Reported measurements

Ni (at 1060 nm) | lab-measured | reflectance 67 %
Ag4MnSb2S6 (P21/c, at 700 nm, samsonite, R2, higher value of anisotropic polished section) | lab-measured | reflectance 26.1 %